{"formula": "MgF2 (polycrystal, at 5000 nm, hot-pressed)", "source": "measured", "refractive index": 1.3}
{"formula": "NH4Fe(SO4)2(H2O)12", "source": "measured", "refractive index": 1.5}
{"formula": "AlP (F-43m, at 520 nm, zinc blende, close to bandgap wavelength)", "source": "measured", "refractive index": 3}
{"formula": "Ca2Si2O6(H2O)3 (at 589 nm, crestmoreite, greatest principal value)", "source": "measured", "refractive index": 1.6}